Measured properties

Task: give the experimental result for S (P21/c, α-S9, monoclinic, mean intramolecular bond length, for S-S).
Answer: bond length 2.0525 Å

Q: What bond length has been measured for Ca4GdO(BO3)3 (Cm, shortest, Gd-O(1), for Gd-O)?
A: 2.243 Å.

Task: give the experimental result for Zn(HSeO4)2 (mean, O coordinated by one metal atom, not H-bonded, for Se-O).
Answer: bond length 1.618 Å

Q: What bond length has been measured for Cs3Cr2Br9 (bridging halogen, for Cr-Br)?
A: 2.577 Å.

Task: give the experimental result for Tl2O3 (Ia-3, avicennite (bixbyite type), for Tl-O).
Answer: bond length 2.14 Å

Task: give the experimental result for CoFe2O4 (Fd-3m, spinel, tetrahedral A site, mixed cation occupancy, for (Co,Fe)-O).
Answer: bond length 1.936 Å

Task: give the experimental result for MgCaSiO4 (Pnma, olivine type, T-O(2) bond of tetrahedron, for Si-O).
Answer: bond length 1.656 Å

Q: What bond length has been measured for PbTe (Fm-3m, NaCl type, for Pb-Te)?
A: 3.23 Å.